Laboratory data

Experiments find that CaAl2Si2O8 (at 589 nm, anorthite, triclinic) has a refractive index of 1.58.
Experiment gives CaMgSiO4 (Pnma, at 589 nm, monticellite, middle principal value) a refractive index of 1.655.
Experiment gives Ca9B26O34(OH)24Cl4(H2O)13 (P21, at 589 nm, ruitenbergite, middle principal value) a refractive index of 1.545.
Experiment gives ZrSiO4 (I41/amd, at 589 nm, zircon, synthetic, in the basal plane) a refractive index of 1.96.